Experimental results

formula	effective paramagnetic moment (experimental) [μB]
YbCo2Si2 (for Yb)	4.47
NH4VF4(H2O)2 (approximate value common to the series, for V, 298 K)	2.8
TmAu3 (Pmmn, polycrystal, TiCu3 type, Curie-Weiss fit 200-300 K, for Tm, 200 to 300 K)	7.21
CsMn(SO4)2(H2O)12 (alum, cubic, mean value, diamagnetic correction applied, for Mn, 90 to 297 K)	4.91
Er (metal, paramagnetic state, for Er)	9.9
K4Mn(CN)6 (for Mn)	2.18
Ni0.4Zn0.6Al2O4 (Fd-3m, spinel, quenched from 1473 K, for Ni)	3.46
GdBa2Cu3O7 (orthorhombic YBa2Cu3O7 type, as prepared, oxygen content 7-y, for Gd)	7.75
Er2S3 (for Er)	9.7
Nd2O3 (for Nd)	3.5
Sm0.45Sr0.55MnO3 (Pnma, low-temperature Curie-Weiss fit, Mn contribution subtracted, for Sm)	0.88
CrCl2(H2O)4 (for Cr, 295 K)	4.94
TmPt2Si2 (for Tm)	7.32
Cs2OsI6 (for Os, 300 K)	1.65
Sr2NiTeO6 (nanocrystalline sample, for Ni)	3.3
Pr (for Pr)	3.56
Pd80Si20 (amorphous, dilute Co impurity in the host alloy, for Co)	4.4
Bi1.6Fe0.42Ti2O7 (Fd-3m, pyrochlore, oxygen-deficient, O7-δ; moment at the stated temperature, for Fe, 180 K)	4.96
Ni0.5Mg0.5Al2O4 (Fd-3m, powder, spinel, quenched from 1673 K, for Ni)	3.22
YbAlO3 (for Yb)	3.4
U3Sb4 (for U)	3.04
U(In0.5Sb0.5)Ni4 (F-43m, UNi5 type, for U)	2.64
Yb0.9Ir4Sb10.2Sn1.8 (Im-3, filled skutterudite, low-temperature fit, for Yb)	2.71
TbPd2Si (Pnma, Fe3C type, for Tb)	9.9